- Li (polycrystal, for Pb, 401 to 443 K): activation energy of diffusion (measured) 25.21 kcal/mol
- AgCl (pure, for Ag, 433 to 623 K): activation energy of diffusion (measured) 20.5 kcal/mol
- Al (chemical diffusion, 0-0.215 at% Cu, for Cu, 778 to 908 K): activation energy of diffusion (measured) 31.12 kcal/mol
- Pr (polycrystal, β, for Zn, 1095 to 1194 K): activation energy of diffusion (measured) 27 kcal/mol
- Co0.8Ni0.2 (polycrystal, paramagnetic region, for Co, 1363 to 1519 K): activation energy of diffusion (measured) 71 kcal/mol
- Fe (polycrystal, α, for W, 1028 to 1148 K): activation energy of diffusion (measured) 55.1 kcal/mol
- Zn0.996Cu0.004 (for Zn, along c): activation energy of diffusion (measured) 19 kcal/mol
- NaAl11O17 (ceramic, β-alumina, hot-pressed polycrystal, for Na): activation energy of diffusion (measured) 3.6 kcal/mol